Reported measurements

## NdPt4Ge12 (filled skutterudite)
Experimental results
magnetic order: antiferromagnetic

## Cr (at low temperatures)
Experimental results
magnetic order: antiferromagnetic